Experimental results

Q: What linear thermal expansion coefficient has been measured for SiC (ceramic, mean up to this temperature)?
A: 4.6 10⁻⁶/K.

Q: What linear thermal expansion coefficient has been measured for BN (P63mc, wurtzite, along c, 300 K)?
A: 2.6 10⁻⁶/K.

Task: give the experimental result for WC (ceramic).
Answer: linear thermal expansion coefficient 5.8 10⁻⁶/K

Task: give the experimental result for NbZr(PO4)3 (along a, 298 to 1273 K).
Answer: linear thermal expansion coefficient -3.4 10⁻⁶/K

Q: What linear thermal expansion coefficient has been measured for Tm2O3 (Ia-3, C-type rare earth, approximate, common value for several rare-earth oxides, 298 to 933 K)?
A: 8.1 10⁻⁶/K.

Q: What linear thermal expansion coefficient has been measured for Zr (along c, 300 K)?
A: 7.36 10⁻⁶/K.

Task: give the experimental result for Al2O3 (R-3c, α, corundum, along a).
Answer: linear thermal expansion coefficient 5.9 10⁻⁶/K

Q: What linear thermal expansion coefficient has been measured for ZrH1.9 (ε)?
A: 7 10⁻⁶/K.

Q: What linear thermal expansion coefficient has been measured for TiC (cubic)?
A: 7.2 10⁻⁶/K.

Q: What linear thermal expansion coefficient has been measured for CsCl (298 K)?
A: 49.7 10⁻⁶/K.

Q: What linear thermal expansion coefficient has been measured for Gd (hexagonal, along c, 298 K)?
A: -75.7 10⁻⁶/K.

Task: give the experimental result for CaSO4(H2O)2 (gypsum, along second axis of thermal ellipsoid, 313 K).
Answer: linear thermal expansion coefficient 1.57 10⁻⁶/K